Measured properties

| formula | defect level above the valence band [eV], measured |
|---|---|
| InP (hole trap, for Zn) | 0.64 |
| GaAs (acceptor, As site, for Ge) | 0.0404 |
| Ge (substitutional, double acceptor (2-/-), for Zn) | 0.1 |
| Si (+/0 transition, 3 MeV proton irradiated, 400 K anneal, for divacancy) | 0.186 |
| Si (acceptor, for V) | 0.4 |
| GaAs (acceptor, for Ag, 4 K) | 0.238 |
| GaN (acceptor, (0/-1) transition, C on N site, MOCVD p-type, for C) | 0.88 |
| Ge (double acceptor, second ionisation level, for Fe) | 0.47 |
| ZnS (acceptor, Cr2+ to Cr1+, optical (not thermal) ionization energy, for Cr) | 2.78 |
| ZnS (deep acceptor, W2+/W+ charge transition, substitutional on Zn site, optical ionisation, for W) | 2.548 |
| GaP (acceptor, neutral to singly ionized, substitutional metal site, for Co) | 0.41 |
| Ge (Se+ level, double donor, for Se) | 0.22 |
| GaAs (EL2, lower of two levels, for As antisite, 8 K) | 0.52 |
| ZnGeP2 (I-42d, chalcopyrite, acceptor, thermal activation energy, for Se) | 0.4 |
| SiC (P63mc, 6H, acceptor, one of several levels listed, for Be) | 0.4 |
| Ge (double acceptor, second ionization, for Ni) | 0.44 |